Reported measurements

| composition | unit cell, measured |
|---|---|
| BP (F-43m, sphalerite, low-temperature form, 298 K) | a = 4.54 Å |
| SrLaAlO4 (film, 15 nm strained film on SrTiO3) | c = 12.67 Å |
| Fe4N (antiperovskite, bulk) | a = 3.79 Å |
| ZrZn6 (orthorhombic) | a = 17.8 Å, b = 12.5 Å, c = 8.7 Å |
| V3B4 (Ta3B4 type) | a = 3.03 Å, b = 13.18 Å, c = 2.99 Å |
| Pb3Bi10S18 (orthorhombic) | a = 13.37 Å, b = 59.54 Å, c = 4.06 Å |
| CaSO4(H2O)2 (gypsum, equals 2d spacing of (020)) | b = 15.19 Å |
| Ta0.6Rh0.4 (P42/mnm, sigma, composition approximate, quenched from 1000 C) | a = 9.75 Å, c = 5.06 Å |
| Y2NdFe5O12 (Ia-3d, garnet) | a = 12.45 Å |
| MnSi (cubic) | a = 4.56 Å |
| NbMn2 (P63/mmc, MgZn2 type (C14)) | a = 4.87 Å, c = 7.96 Å |
| Zr5Ge3 (P63/mcm, Mn5Si3 type) | a = 7.99 Å, c = 5.6 Å |
| FeS (P63/mmc, B8 type) | a = 3.43 Å, c = 5.79 Å |
| (La0.85Sr0.15)2CuO4 (I4/mmm, K2NiF4 type, tetragonal) | a = 3.77 Å, c = 13.26 Å |
| Au5Sn (ζ′, Au5Sn type, hR6) | a = 5.09 Å, c = 14.33 Å |
| SrWO4 (I41/a, powder, scheelite, 303 K) | a = 5.42 Å, c = 11.96 Å |
| BeO (P63mc, bromellite (zincite type), 299 K) | a = 2.7 Å, c = 4.38 Å |
| ZnIn2S4 (polytype XIIb) | c = 148.08 Å |
| AgLa3GeS7 (hexagonal) | a = 10.36 Å |
| Ag0.82La3SnS7 (hexagonal, 298 K) | a = 10.4 Å, c = 6.02 Å |
| Tl8GeTe5 (monoclinic) | a = 15.89 Å, b = 8.98 Å, c = 8.95 Å |
| Ce4Si3S12 (trigonal) | a = 19.14 Å |
| Nd2SiO5 | a = 9.25 Å, b = 7.27 Å, c = 6.89 Å |
| HfC (fcc) | a = 4.64 Å |